As measured, Pb (self-diffusion, for Pb) is found to have an activation energy of diffusion of 1.05 eV.

SiO2 (amorphous, for Au) was studied experimentally, and its activation energy of diffusion equals 3.7 eV.

As measured, W (for Y) is found to have an activation energy of diffusion of 2.9488 eV.

Al2O3 (R-3c, α (corundum), proposed to be extrinsically controlled, for O) was studied experimentally, and its activation energy of diffusion equals 8.15 eV.

As measured, K0.93Na0.07AlSi3O8 (alkali feldspar, in air, for Sr, along perpendicular to [001]) is found to have an activation energy of diffusion of 2.9435 eV.

Na (bcc, for Na) was studied experimentally, and its activation energy of diffusion equals 0.45316 eV.

Cu (for Cu) was studied experimentally, and its activation energy of diffusion equals 2.11 eV.

Ge (trace concentration, for Sb, 1110 to 1173 K) was studied experimentally, and its activation energy of diffusion equals 2.4718 eV.

PbO (oxide layer on oxidized Pb, above 488 C, for Pb, 761 to 853 K) was studied experimentally, and its activation energy of diffusion equals 2.86 eV.

Fe0.97Ga0.03 (carbon jumps, from Snoek-type relaxation peak, for C) was studied experimentally, and its activation energy of diffusion equals 0.87 eV.

As measured, Ni (below the Curie point, best fit to collected data, for H) is found to have an activation energy of diffusion of 0.41 eV.

TiSi2 (film, volume diffusion, for P, 823 to 1073 K) was studied experimentally, and its activation energy of diffusion equals 2 eV.

As measured, InSb (for Ag, 713 to 783 K) is found to have an activation energy of diffusion of 0.25 eV.

Si (for Sb, 1273 to 1473 K) was studied experimentally, and its activation energy of diffusion equals 4.08 eV.

Ni0.747Al0.253 (Pm-3m, L1_2 (Cu3Au type), for Ni, 1193 to 1553 K) was studied experimentally, and its activation energy of diffusion equals 3.14 eV.

As measured, ZnSiP2 (I-42d, for Ga, 1000 to 1200 K) is found to have an activation energy of diffusion of 3.5 eV.